Values from experiment

By experiment, one obtains for MgCO3 (Hill average from single-crystal elastic constants, elastic, 298 K) a Debye temperature of 746.8 K.
By experiment, one obtains for TiN (Fm-3m, B1, computed per mole of metal atoms only, calorimetric) a Debye temperature of 636 K.
Measurements on Hg (R-3m, α, A10) yield a Debye temperature of 87 K.
By experiment, one obtains for Nb3Ga (Pm-3n, A15, low-temperature limit) a Debye temperature of 280 K.
By experiment, one obtains for PbTe (anion site, from mean-square displacements, diffraction) a Debye temperature of 169.2 K.
By experiment, one obtains for La2C3 (diffraction, 296 K) a Debye temperature of 247 K.
Measurements on Rh0.85Ru0.15 (from 1.4 to 4.2 K data, calorimetric) yield a Debye temperature of 427.5 K.
By experiment, one obtains for Mn0.56V0.42O (Fm-3m, NaCl type, defective oxygen sublattice) a Debye temperature of 326 K.